Experimental results

Experiment gives Ce (fcc) a density of 6.8 g/cm³.
Experiments find that C (Fd-3m, diamond, theoretical (ideal crystal) density) has a density of 3.515 g/cm³.
Experiment gives Ag3SbS3 (pyrargyrite, specific gravity of mineral) a density of 5.8 g/cm³.
Experiments find that Ag2Hg3 (Im-3m, moschellandsbergite (γ)) has a density of 13.71 g/cm³.
Experiments find that YI3 (BiI3 type, doped with 0.5% Ce) has a density of 4.62 g/cm³.
Experiment gives SiI4 (cubic) a density of 4.198 g/cm³.
Experiments find that Ca3Fe2(SiO4)3 (Ia-3d, demantoid garnet, specific gravity, natural gem) has a density of 3.85 g/cm³.
Experiment gives CaZn(AsO4)(OH) (austinite) a density of 4.13 g/cm³.
Experiment gives K2CuCl4(H2O)2 (P42/mnm, mitscherlichite) a density of 2.418 g/cm³.
Experiments find that SiO2 (β-tridymite) has a density of 2.192 g/cm³.
Experiment gives Cd (given as specific gravity) a density of 8.7 g/cm³.
Experiment gives CaBe2(PO4)2 (Pmmm, hurlbutite) a density of 2.88 g/cm³.
Experiments find that KAl3(SO4)2(OH)6 (R3m, alunite, 298 K) has a density of 2.822 g/cm³.
Experiments find that UB2 (hexagonal) has a density of 12.82 g/cm³.
Experiments find that Mg(ClO4)2(H2O)6 has a density of 1.97 g/cm³.
Experiment gives P4S3 (290 K) a density of 2.03 g/cm³.